Values from experiment

- Fe1.45Ti0.55O3 (ceramic, n-type): band gap (experimental) 2.3 eV